Values from experiment

| formula | static permittivity, lab-measured |
|---|---|
| Ba0.80Pb0.08Ca0.12TiO3 (ceramic, poled piezoelectric ceramic, eps33 along poling axis) | 600 |
| Zn0.7Mg0.3TiO3 (at microwave frequencies (GHz)) | 16 |
| Ba0.2Sr0.8TiO3 (ceramic, at 2.3 GHz) | 363 |
| CaF2 (long-wave electrical value) | 6.8 |
| Al23O27N5 (ceramic, AlON, at 55-60 GHz) | 9.2 |
| Sr1.6Ca0.4TiO4 (ceramic, at 3 GHz) | 39 |
| (Bi0.5Na0.5)0.94Ba0.06TiO3 (film, tetragonally distorted perovskite, doped with 0.5 mol% CeO2 and 0.5 mol% La2O3, epitaxial film, at 1 MHz, zero bias, along [001]) | 480 |
| BaTiO3 (tetragonal, dc, in the basal plane) | 3700 |
| NiO | 10 |
| SrS | 9.4 |
| GaAs ((100) cut, <110> propagation, SAW substrate value) | 12 |
| PbMg0.2167Nb0.4333Ti0.35O3 (ceramic, perovskite, at 1 kHz, sintered at 1100 C, 97-99% dense, 298 K) | 8050 |
| CaTiO3 (ceramic, perovskite) | 150 |
| SiO2 (quartz, constant stress, along c) | 4.6 |
| PbTiO3 (tetragonal perovskite, single-domain, constant stress, along c, 298 K) | 115 |
| CdSe (hexagonal, along c) | 11 |
| LaScO3 (298 K) | 30 |
| BaTiO3 (tetragonal perovskite, single-domain, constant stress, along a, 298 K) | 3200 |
| Ba4Nd8.333DyTi18O54 (ceramic, at microwave frequencies) | 79 |
| CsH2AsO4 (unclamped, along c) | 29 |
| GaAs (zincblende) | 13 |
| BaSO4 (barytes, along a) | 7.7 |
| PbZr0.52Ti0.48O3 (film, 300-500 nm thick film, Au/PZT/Pt capacitor) | 1300 |
| Ba6Ti2Nb8O30 (approximate, along c, 298 K) | 220 |